Experiment gives Ca10(PO4)6F2 (apatite) an elastic constant C13 of 56 GPa.
Experiment gives KAl3Si3O10(OH)2 (muscovite, 298 K) an elastic constant C13 of 23.8 GPa.